Experimental results

formula	monoclinic angle β (measured) [°]
CuFe2(SO4)4(H2O)6 (ransomite)	93
LiAlSi2O6(H2O) (bikitaite, monoclinic)	114.45
CdSeO4(H2O)	120.96
Pb2GeS4 (α, monoclinic)	114.17
LiNb3O8 (monoclinic)	107.34
NbCl5 (monoclinic)	90.6
BaZn(SeO3)2 (monoclinic)	96.671
KMg3AlSi3O10(OH)2 (phlogopite-1M, 298 K)	100.2